Measured properties

compound, source, unit cell
"CaTl3 (Pm-3m, L1_2)", lab-measured, a = 4.79 Å
"Fe2N (ε, hcp Fe subcell, at the Fe2N limit)", lab-measured, a = 2.76 Å
"Nb5Cu4Si4 (I4/m, tetragonal)", lab-measured, "a = 10.19 Å, c = 3.6 Å"
Fe9S10 (pyrrhotite 5H), lab-measured, c = 28.67 Å